formula	transition pressure (lab-measured) [kbar]
Ba (I, to Ba II, equilibrium, 298 K)	55.3
Ge (tetrahedrally bonded, to beta-Sn structure, approximate)	100
RbCl (Fm-3m, B1 (NaCl), to B2 (CsCl) structure)	5.2
CaWO4 (tetragonal, to monoclinic, approximate)	100
NaCl (Fm-3m, NaCl type, to CsCl structure, 298 K)	300
Fe2SiO4 (Pnma, olivine, to spinel, 1273 K)	51
GaAs (reverse transition on decreasing pressure)	107
CoGeO3 (pyroxene, decomposes to Co2GeO4 spinel + GeO2 rutile, approximate, 973 K)	10
KCN	19.9
SnO2 (tetragonal, to orthorhombic, 1273 to 1673 K)	155
Sn (I, to Sn II, on increasing pressure, 298 K)	98
Fe (Im-3m, α, bcc, to hexagonal ε-Fe, approximate value)	100